Laboratory data

Q: What density has been measured for Y (298 K)?
A: 4.456 g/cm³.

Q: What density has been measured for Cr3C2 (D5_10 type)?
A: 6.7 g/cm³.

Task: give the experimental result for CoSO4H2O (C2/c).
Answer: density 3.075 g/cm³

Q: What density has been measured for W (cubic)?
A: 19.27 g/cm³.

Q: What density has been measured for ZnY6Si2S14 (hexagonal, calculated from X-ray cell)?
A: 3.902 g/cm³.

Q: What density has been measured for Cu2ZnSnSe4 (tetragonal, experimental)?
A: 5.62 g/cm³.

Q: What density has been measured for TiO2 (I41/amd, anatase, theoretical density)?
A: 3.84 g/cm³.

Q: What density has been measured for ZnFe2O4 (Fd-3m, franklinite)?
A: 5.21 g/cm³.

Q: What density has been measured for NiSb (breithauptite, X-ray density)?
A: 8.639 g/cm³.

Task: give the experimental result for Pt0.823Ru0.177.
Answer: density 20.1 g/cm³

Task: give the experimental result for HgS (α, cinnabar).
Answer: density 8.1 g/cm³

Q: What density has been measured for Mn3(PO4)2(H2O)3?
A: 3.102 g/cm³.

Task: give the experimental result for FeSO4(H2O)5 (triclinic).
Answer: density 2.2 g/cm³

Q: What density has been measured for Sn (white, 293 K)?
A: 7.29 g/cm³.

Q: What density has been measured for Th3Si2 (P4/mbm, D5a, calculated from lattice constants)?
A: 9.8 g/cm³.

Q: What density has been measured for Te?
A: 6.2 g/cm³.